Laboratory data

Q: What standard entropy has been measured for Sr(BrO3)2(H2O)1 (298 K)?
A: 280 J/(mol K).

Q: What standard entropy has been measured for Na2CO3(H2O)10 (monoclinic, 298 K)?
A: 565 J/(mol K).

Q: What standard entropy has been measured for Cr (298 K)?
A: 23.543 J/(mol K).

Q: What standard entropy has been measured for (NH4)2SiF6 (298 K)?
A: 280.24 J/(mol K).

Q: What standard entropy has been measured for InTe (298 K)?
A: 105.7 J/(mol K).

Q: What standard entropy has been measured for KI (298.15 K)?
A: 106.3 J/(mol K).

Task: give the experimental result for NH4Al(SO4)2.
Answer: standard entropy 216.3 J/(mol K)

Q: What standard entropy has been measured for GaBr3 (298.15 K)?
A: 179.9 J/(mol K).

Q: What standard entropy has been measured for MgO (microcrystal, 298 K)?
A: 26.92 J/(mol K).

Task: give the experimental result for BaCl2 (298.15 K).
Answer: standard entropy 125.98 J/(mol K)

Q: What standard entropy has been measured for SiO2 (P3221, α-quartz, 298 K)?
A: 41.34 J/(mol K).

Task: give the experimental result for Pu (298.15 K).
Answer: standard entropy 54.46 J/(mol K)

Task: give the experimental result for PbBr2 (orthorhombic, 298 K).
Answer: standard entropy 161.1 J/(mol K)

Q: What standard entropy has been measured for Sr (298 K)?
A: 54.39 J/(mol K).

Task: give the experimental result for Ni (α, 298 K).
Answer: standard entropy 29.79 J/(mol K)

Task: give the experimental result for CaSeO4(H2O)2 (derived from formation enthalpy and solubility Gibbs energy, 298 K).
Answer: standard entropy 198.8 J/(mol K)

Task: give the experimental result for SiO2 (quartz, 298 K).
Answer: standard entropy 42.1 J/(mol K)

Task: give the experimental result for N2O5 (solid, 298.15 K).
Answer: standard entropy 178.2 J/(mol K)

Task: give the experimental result for AgF (298 K).
Answer: standard entropy 80 J/(mol K)

Q: What standard entropy has been measured for SrO (298.15 K)?
A: 54.5 J/(mol K).

Task: give the experimental result for Al2SiO5 (sillimanite, 298 K).
Answer: standard entropy 95.79 J/(mol K)

Q: What standard entropy has been measured for CoCl2 (hexagonal, 298 K)?
A: 109.3 J/(mol K).

Task: give the experimental result for CoS (298.15 K).
Answer: standard entropy 46.35 J/(mol K)

Q: What standard entropy has been measured for ZrCl4?
A: 186.19 J/(mol K).

Q: What standard entropy has been measured for SnTe (298.15 K)?
A: 100 J/(mol K).

Q: What standard entropy has been measured for CaSO4(H2O)0.5 (bassanite, 298 K)?
A: 130.5 J/(mol K).

Q: What standard entropy has been measured for CaCO3 (R-3c, calcite)?
A: 92.9 J/(mol K).

Task: give the experimental result for HgO (298 K).
Answer: standard entropy 70.45 J/(mol K)

Task: give the experimental result for Sb (solid III, 298 K).
Answer: standard entropy 45.69 J/(mol K)

Q: What standard entropy has been measured for PbBr2 (298 K)?
A: 161.6 J/(mol K).

Q: What standard entropy has been measured for Al2SiO5 (kyanite, 298.15 K)?
A: 83.68 J/(mol K).

Q: What standard entropy has been measured for CuI (298 K)?
A: 96.7 J/(mol K).